- MgAl2O4 (for O, 1688 to 1933 K): activation energy of diffusion (measured) 467 kJ/mol
- Ag0.9858Sb0.0142 (for Ag, 823 to 1173 K): activation energy of diffusion (measured) 175.8 kJ/mol
- Co (polycrystal, fcc, ferromagnetic, for Co, 1045 to 1321 K): activation energy of diffusion (measured) 273.8 kJ/mol
- Cu0.606Ni0.186Zn0.208 (polycrystal, for Zn, 1021 to 1213 K): activation energy of diffusion (measured) 187.1 kJ/mol
- Co0.8Ni0.2 (polycrystal, ferromagnetic region, for Co, 1118 to 1321 K): activation energy of diffusion (measured) 307.7 kJ/mol
- Th (Im-3m, β (bcc), for C): activation energy of diffusion (measured) 113 kJ/mol
- Fe (Im-3m, α (bcc), for N): activation energy of diffusion (measured) 76.7 kJ/mol
- Pb (dilute, for Pb): activation energy of diffusion (measured) 102 kJ/mol